Experimental results

Task: give the experimental result for InP (at 85.5 nm).
Answer: refractive index 0.68